Reported measurements

Experiments find that GeBi2Te4 (incongruent) has a melting point of 584 °C. Experiments find that Tl2LaCl5 (incongruent, 10% Ce-doped) has a melting point of 550 °C.